Reported measurements

In the laboratory, ZnSO4(H2O)7 shows a piezoelectric coefficient d25 of -3.5 pC/N. In the laboratory, Li2SO4(H2O) shows a piezoelectric coefficient d25 of 5.5 pC/N.